Values from experiment

Task: give the experimental result for Ba0.5Dy0.5CoO3 (orthorhombic, low-energy line, 57Co-doped sample as source, against 310 stainless steel, for Fe, 298 K).
Answer: isomer shift 0.03 mm/s

Q: What isomer shift has been measured for Kr (solid, against 83RbCl source, for Kr, 4.2 K)?
A: -0.032 mm/s.

Task: give the experimental result for Fe9O3(Si6O17)(OH)5 (P21/c, deerite, vs alpha-Fe; Fe2+ doublet with splitting 2.78; natural sample, minor Mg, Al, for Fe, 335 K).
Answer: isomer shift 1.09 mm/s

Task: give the experimental result for SbCl3 (relative to 121Sb in SnO2, for Sb, 77 K).
Answer: isomer shift -13.8 mm/s

Task: give the experimental result for Fe3O4 (powder, magnetite, B site; relative to α-Fe, for Fe, 150 K).
Answer: isomer shift 0.68 mm/s

Task: give the experimental result for Fe0.93O (wüstite, rock-salt type, relative to Fe metal; Fe2+ site A, fit with two Fe2+ doublets and Fe3+ singlet, for Fe, 297 K).
Answer: isomer shift 0.91 mm/s

Q: What isomer shift has been measured for Fe2.9Sn0.1O4 (powder, against CaSnO3; Sn2+ doublet, below Verwey transition, for Sn, 80 K)?
A: 3 mm/s.

Task: give the experimental result for Ba0.3Nd0.7CoO3 (pseudocubic, high-energy line, 57Co-doped sample as source, against 310 stainless steel, for Fe, 298 K).
Answer: isomer shift 0.46 mm/s

Task: give the experimental result for Fe3O4 (magnetite, relative to α-Fe, octahedral B site, magnetite in rust formed in chloride solution, for Fe).
Answer: isomer shift 0.65 mm/s

Task: give the experimental result for K3Ir(CN)6 (relative to Ir metal, for Ir, 4.2 K).
Answer: isomer shift 0.26 mm/s

Q: What isomer shift has been measured for CuGaTe2 (against ZnTe source, for Te)?
A: 0.08 mm/s.

Q: What isomer shift has been measured for Fe2MoO4 (inverse spinel, relative to elemental iron, both A and B sites, for Fe, 298 K)?
A: 0.55 mm/s.

Q: What isomer shift has been measured for Fe2O3 (R-3c, powder, hematite, relative to alpha-Fe, natural sample, for Fe, 298 K)?
A: 0.36 mm/s.

Task: give the experimental result for Li3.59Ti2.83Fe0.13O7 (Pnma, ramsdellite, vs alpha-Fe; octahedral Fe(II), 65% subspectrum; electrochemically lithiated, for Fe).
Answer: isomer shift 0.99 mm/s

Q: What isomer shift has been measured for Eu2Te3 (against Eu2O3, for Eu, 298 K)?
A: -0.14 mm/s.

Q: What isomer shift has been measured for Dy (relative to Dy2O3, measured above 4.2 K, for Dy)?
A: 1.9 mm/s.

Q: What isomer shift has been measured for Cu2Fe(CN)6 (relative to metallic iron, for Fe, 148 K)?
A: -0.044 mm/s.

Q: What isomer shift has been measured for Fe6(OH)12CO3 (green rust GR1, Fe(II) doublet D2, vs alpha-Fe at ambient, for Fe, 78 K)?
A: 1.28 mm/s.

Task: give the experimental result for FeF3 (against metallic iron, for Fe, 364 K).
Answer: isomer shift 0.45 mm/s

Q: What isomer shift has been measured for FeCl3(H2O)6 (against metallic iron, for Fe, 300 K)?
A: 0.45 mm/s.

Q: What isomer shift has been measured for FeOOH (β, against alpha-Fe; doublet of 38.6% area, for Fe, 298 K)?
A: 0.39 mm/s.

Q: What isomer shift has been measured for FeNb0.6W0.4O4 (Fe3+ doublet, relative to Rh matrix, for Fe, 77 K)?
A: 0.37 mm/s.

Task: give the experimental result for Fe2(SO4)3 (monoclinic, relative to α-iron foil, Fe(1) site, for Fe, 16.1 K).
Answer: isomer shift 0.56 mm/s

Task: give the experimental result for (NH4)2Np2O7(H2O) (relative to NpO2, for Np, 4.2 K).
Answer: isomer shift -39 mm/s